Laboratory data

compound	optical gap (measured) [eV]
SnO2 (tetragonal, in the basal plane, 298 K)	3.47
SnS (film, orthorhombic, direct, approximate, Tauc plot)	1.3
GaAs (F-43m, zincblende, absorption edge, 300 K)	1.43
CdTe (film, cubic, CdCl2 treated, electroplated at 55 C, Tauc plot)	1.5
TiO2 (I41/amd, anatase, approximate, widely observed value)	3.2
Zn0.72Mn0.28Te (F-43m, zinc blende, free exciton energy, not corrected for exciton binding; zero magnetic field, reflectivity, 1.3 K)	2.59
TiO2 (film, anatase, undoped, direct-gap Tauc analysis, UV-Vis Tauc plot)	3.23
TiO2 (film, sprayed at 200 C, amorphous as deposited)	3.52